Measured properties

PbS (298 K) by measurement -> formation enthalpy -23.5 kcal/mol
WCl2 (298 K) by measurement -> formation enthalpy -60 kcal/mol
Li2CO3 (298 K) by measurement -> formation enthalpy -289.7 kcal/mol
SrH2 (distorted PbCl2 type) by measurement -> formation enthalpy -42.3 kcal/mol
PbO by measurement -> formation enthalpy -50.8 kcal/mol
TiCl3 (α) by measurement -> formation enthalpy -165 kcal/mol
PtBr4 (298 K) by measurement -> formation enthalpy -33.6 kcal/mol
NaHF2 (298 K) by measurement -> formation enthalpy -216.6 kcal/mol
KI (NaCl type, 298 K) by measurement -> formation enthalpy -78.37 kcal/mol
ThC (298.15 K) by measurement -> formation enthalpy -29.6 kcal/mol
Mn(OH)2 (amorphous, 298 K) by measurement -> formation enthalpy -165.8 kcal/mol
TaCl5 by measurement -> formation enthalpy -206 kcal/mol
Mn5N2 (298 K) by measurement -> formation enthalpy -57.8 kcal/mol
LiH by measurement -> formation enthalpy -21.67 kcal/mol
Mo2S3 (298 K) by measurement -> formation enthalpy -99 kcal/mol
PtI4 (298 K) by measurement -> formation enthalpy -21.6 kcal/mol